Measured properties

formula & method & refractive index \\
\hline
ZnS (α) & experiment & 2.4 \\
CaAl2Si2O8(H2O)4 (at 589 nm, gismondine, approximate value, middle principal value) & experiment & 1.54 \\
C (diamond) & experiment & 2.4 \\
LiAlSi2O6 (at 589 nm, spodumene, greatest principal value) & experiment & 1.677 \\
Na3AlF6 (film, at 630 nm, electron-beam evaporated, 240 C bake) & experiment & 1.32 \\
PbSe (extrapolated to infinite wavelength) & experiment & 4.69 \\
Be2SiO4 (at 589 nm, phenazite, in the basal plane) & experiment & 1.654 \\
GaN (at 1240 nm, hexagonal, at 1 eV) & experiment & 2.33 \\
LiTaO3 (at 900 nm, in the basal plane, 293 K) & experiment & 2.1446 \\
BeAl2O4 (at 589 nm, chrysoberyl, synthetic alexandrite, middle principal value) & experiment & 1.743 \\
Fe2O3 (R-3c, at 589 nm, hematite, in the basal plane, 298 K) & experiment & 3.22 \\
BeAlSiO4(OH) (at 589 nm, euclase, single value listed) & experiment & 1.65 \\